{"formula": "KTaF6 (for Ta-F)", "source": "experimental", "bond length [Å]": 1.9}
{"formula": "ZnF2 (rutile type, other two of the six M-X bonds, for Zn-F)", "source": "experimental", "bond length [Å]": 2}
{"formula": "PbTe (Fm-3m, NaCl type (B1), for Pb-Te)", "source": "experimental", "bond length [Å]": 3.2}
{"formula": "Ta (bcc, for Ta-Ta, 298 K)", "source": "experimental", "bond length [Å]": 2.9}
{"formula": "TaS3 (P21/m, monoclinic, Ta II-S(6), triangular base, for Ta-S)", "source": "experimental", "bond length [Å]": 2.5}
{"formula": "K4Re2OCl10(H2O) (tetragonal, for Re-Cl)", "source": "experimental", "bond length [Å]": 2.4}
{"formula": "YH2 (CaF2 type, for Y-H)", "source": "experimental", "bond length [Å]": 2.3}
{"formula": "Bi2STe2 (hR5, for Bi-S)", "source": "experimental", "bond length [Å]": 3.1}